Values from experiment

In the laboratory, Si3N4 (amorphous, infrared) shows a refractive index of 2.05. According to lab measurements, AlSb (F-43m, at 785 nm, zincblende) has a refractive index of 3.4. According to lab measurements, Ca4B4(BO4)(SiO4)3(OH)3(H2O) (polycrystal, at 589 nm, bakerite, mean index of biaxial mineral) has a refractive index of 1.642. In the laboratory, SiO2 (quartz, visible range, relative to air) shows a refractive index of 1.55.